Measurements on Ho2Pb3Sn3S12 (orthorhombic) yield a unit cell of a = 3.9 Å, b = 20.12 Å, c = 11.51 Å. Measurements on CaCsFe4As4 (P4/mmm, 1144) yield a unit cell of a = 3.89 Å, c = 13.41 Å. By experiment, one obtains for Ru2MnSb (Fm-3m, L2_1) a unit cell of a = 6.2 Å. By experiment, one obtains for (H3O)2(UO2)2(PO4)2(H2O)6 (P4/nmm, chernikovite) a unit cell of a = 7.02 Å, c = 9.04 Å. By experiment, one obtains for Al(OH)3 (gibbsite) a unit cell of a = 8.66 Å, b = 5.07 Å, c = 9.72 Å. By experiment, one obtains for PuNi2 (Fd-3m, Cu2Mg type, Pu-rich) a unit cell of a = 7.14 Å. By experiment, one obtains for Pu5Pt3 (P63/mcm, Mn5Si3 type) a unit cell of a = 8.49 Å, c = 6.08 Å. Measurements on Zn3(PO4)2(H2O)4 (parahopeite) yield a unit cell of a = 5.77 Å, b = 7.55 Å, c = 5.3 Å.